Measured properties

[measured] K2Ca(SO4)2(H2O) (syngenite): monoclinic angle β = 104 °
[measured] MgCO3(H2O)3 (nesquehonite): monoclinic angle β = 90.45 °
[measured] Na2SeO3 (monoclinic): monoclinic angle β = 91.09 °
[measured] Pr2Si2O7 (G-type, pseudo-orthorhombic, P21/n setting): monoclinic angle β = 90 °
[measured] Mg6Si4O10(OH)8 (antigorite): monoclinic angle β = 91.4 °
[measured] Te(OH)6(Cs3P3O9)(H2O): monoclinic angle β = 90.42 °
[measured] HgLi2(PO3)4 (P21/c setting): monoclinic angle β = 91.89 °
[measured] Na2S2O3: monoclinic angle β = 97.1 °
[measured] Y3Fe27.4V1.6H2.2 (powder): monoclinic angle β = 96.99 °
[measured] PdBr2 (monoclinic P2_1/c): monoclinic angle β = 92.6 °
[measured] AgAlGe4S10 (monoclinic): monoclinic angle β = 119.65 °
[measured] WO2.98 (monoclinic, 298 K): monoclinic angle β = 90.6 °
[measured] Tm2S2O: monoclinic angle β = 99.844 °
[measured] As4S5 (uzonite): monoclinic angle β = 100.14 °
[measured] Sc(NO3)3(H2O)3 (monoclinic): monoclinic angle β = 106.1 °
[measured] Sn2F3BF4: monoclinic angle β = 111.31 °
[measured] NaNbGeO5 (low-temperature CaTiSiO5 type): monoclinic angle β = 115.42 °
[measured] Al2Si4O10(OH)2 (pyrophyllite, 2M1 mica type): monoclinic angle β = 99.92 °
[measured] Ca2GdTaO6: monoclinic angle β = 90.3 °
[measured] Na2Mg(SO4)2(H2O)5 (konyaite): monoclinic angle β = 95.37 °
[measured] VPO4F (monoclinic): monoclinic angle β = 118.09 °
[measured] CaMnMn2Fe2(PO4)4(OH)2(H2O)8 (jahnsite-(CaMnMn)): monoclinic angle β = 109.77 °
[measured] MgKPO4: monoclinic angle β = 91.68 °
[measured] KAlGe3O8 (high sanidine, 298 K): monoclinic angle β = 115.95 °